Values from experiment

formula & method & refractive index \\
\hline
LiMn0.6Fe0.4PO4 (at 589 nm, lithiophilite, least principal value) & experiment & 1.68 \\
VO2 (film, at 633 nm, monoclinic, semiconducting phase, below 340 K transition) & experiment & 2.5 \\
CdS (P63mc, wurtzite, 298 K) & experiment & 2.51 \\
Al2O3 (R-3c, at 590 nm, corundum, ruby (Cr-doped), in the basal plane) & experiment & 1.77 \\
Na2Mg(SO4)2(H2O)4 (at 589 nm, blödite, least principal value) & experiment & 1.4826 \\
CaU(UO2)2(CO3)O4(OH)(H2O)7 (P212121, at 589 nm, wyartite, greatest principal value) & experiment & 1.91 \\
CaAl2Si2O8 (at 589 nm, anorthite, single value) & experiment & 1.5832 \\
KCa4FSi8O20(H2O)8 (apophyllite, Tl light, optically negative sample, along c) & experiment & 1.5439 \\
K2Mg(SO4)2(H2O)4 (at 589 nm, least principal value) & experiment & 1.479 \\
Lu2O3 (at 589 nm, C-type) & experiment & 1.927 \\
SiO2 (at 100000 nm, along c) & experiment & 2.1758 \\
Fe (at 10000 nm, 298 K) & experiment & 5.81 \\
CoAl2O4 (at 589 nm) & experiment & 1.78 \\
SnO2 (tetragonal, 293 K) & experiment & 1.997 \\
Ge (at wavelength near the band-gap wavelength, 298 K) & experiment & 4 \\
Y3Al5O12 (Ia-3d, ceramic, at 590 nm, garnet, Nd-doped laser ceramic) & experiment & 1.808 \\